Values from experiment

composition	transition pressure (experimental) [GPa]
InP (semiconductor to metal, bulk)	10.8
BaFe1.39Cr0.61As2 (I4/mmm, powder, ThCr2Si2 type, tetragonal, to collapsed tetragonal, approximate, 298 K)	20.3
FeI2 (insulator to metal (Mott) transition, electronic)	21
Zn(IO3)2 (I, to phase II, tentative, structure undetermined)	3.6
Ca (Fm-3m, α (fcc, Cu type), to β, bcc W type)	19.5
Pb (I, to Pb II, 298 K)	13.4
HgO (Pnma, orthorhombic, to tetragonal I4/mmm HgO-II)	14
Si (Imma, Imma orthorhombic, to simple hexagonal structure, 298 K)	15.6
Fe3O4 (Fd-3m, magnetite, to high-pressure polymorph, approximate, 298 K)	25
Zn4Sb3 (decomposition to ZnSb + Zn)	3
NaF (Fm-3m, NaCl type, to CsCl type)	27
NH4HSO4 (between phases IV and V, 451.5 K)	0.5884
AlPO4 (first high-pressure phase (six-coordinated Al), to second high-pressure phase with six-coordinated P; approximate onset)	47
K2S (443.6 K)	0.195
Fe (Im-3m, α (bcc), to ε (hcp), approximate, 298 K)	13
Cr2Ge2Te6 (R-3, onset of metastable phase, coexisting with R-3)	18.3
Tl (298 K)	3.9227
BaClF (P4/nmm, PbClF type)	21
La (Fm-3m, cF4 (fcc), to hR8 (trigonally distorted fcc))	7
BiMnO3 (Pnma, orthorhombic Pnma, to orthorhombic Imma, approximate, 298 K)	20
KNO3 (II, to phase IV, 293 K)	0.2864
Co(OH)2 (to amorphous)	11.2
Si (I41/amd, beta-tin, to primitive hexagonal structure)	15
NaClO3 (I, to phase II, 293 K)	1.5985